| composition | optical gap [eV], experimental |
|---|---|
| CdS (film, cubic, E0 edge transition, epitaxial layer, electrolyte electroreflectance) | 2.42 |
| Bi2MoO6 (powder, microspheres, Tauc plot) | 2.66 |
| HgIn2Te4 (n-type, optical measurements) | 0.86 |
| As40S30Se30 (amorphous) | 2.0 |
| NiO (indirect, crystalline phase) | 3.58 |
| SnS (indirect, optical absorption, 300 K) | 1.16 |
| Sb2S3 (amorphous, film, as-deposited, chemical bath) | 1.86 |
| AgBiS2 (film, formed by heating Ag2S on Bi2S3 film at 300-400 C, 298 K) | 0.95 |
| As2S3 (amorphous, approximate one-photon absorption edge) | 2.3 |
| Si (amorphous, film, hydrogenated a-Si, Cat-CVD, about 1 um thick, Tauc plot) | 1.75 |
| GaN0.04As0.24P0.72 (film, epitaxial layer on GaP, optical absorption) | 1.77 |
| WO3 (amorphous, film, p-type, evaporated, stated as up to) | 3.5 |
| MoO3 (Pnma, film, α, orthorhombic, undoped, spray-pyrolysed polycrystalline film, direct-allowed extrapolation, Tauc plot) | 3.34 |
| SbTeI (light polarised E perpendicular to c, in the basal plane) | 1.28 |
| Ga2O3 (β, monoclinic) | 4.9 |
| Se80Te20 (amorphous, film, Tauc plot, 298 K) | 1.48 |
| ZnO (film, Ga-doped, N-implanted 2e16 cm-2, annealed in N2 at 550 C, direct, optical transmittance) | 3.3 |
| Cs3Sb (300 K) | 1.6 |
| Sb2Se3 (film, orthorhombic, direct allowed, substrate 450 °C, minor Sb and Se, Tauc plot) | 1.21 |
| Mg0.56Zn0.44O (film, cubic, Tauc plot, direct, on quartz, optical transmission absorption edge) | 5.85 |
| In2Te3 (F-43m, β, sphalerite, 300 K) | 1.03 |
| CuSeO3 (film, solution-processed film on soda lime glass, UV-Vis Tauc plot) | 3.75 |
| V2O5 (absorption edge, E parallel to a, along a) | 2.15 |
| As2Te3 (amorphous, Tauc extrapolation, optical absorption, 298 K) | 0.83 |
| CdS (film, grown without magnetic field) | 2.35 |
| LaMnO3 (powder, orthorhombic perovskite, 10 nm crystallites, minor La2O3 impurity, UV-Vis spectroscopy) | 1.76 |
| Sb2S3 (Tauc plot) | 1.75 |
| As2S3 (amorphous, film, photon energy at absorption coefficient 10^3 cm-1, optical absorption) | 2.45 |
| InSb (intrinsic absorption edge, 298 K) | 0.18 |
| Sn0.8Mg0.2O2 (film, direct-gap plot, spin-coated on quartz, nominal Mg content, transmission Tauc plot) | 3.95 |
| SnO2 (film, direct transition, undoped) | 4.02 |
| CsCl (optical, 300 K) | 8.5 |